Ti0.4Nb0.6C | measured | unit cell a = 4.398 Å
Rb8Hg4(Se2)2(PSe4)4 (tetragonal) | measured | unit cell a = 17.654 Å, c = 7.226 Å
RbH2PO4 (I-42d, H2_2 (KH2PO4 type)) | measured | unit cell a = 7.58 Å, c = 7.28 Å
Li4Zn1.5SbO6 (powder) | measured | unit cell a = 5.281 Å, b = 9.022 Å, c = 5.25 Å
CaCO3 (P63/mmc, vaterite, proposed larger hexagonal cell, P6_3/mmc) | measured | unit cell c = 16.98 Å
Ag6B10S18 | measured | unit cell a = 21.663 Å, b = 21.639 Å, c = 16.572 Å
SrNH (rocksalt-based) | measured | unit cell a = 5.45 Å
In(OH)SO4(H2O)2 | measured | unit cell a = 6.06 Å, b = 7.89 Å, c = 12.66 Å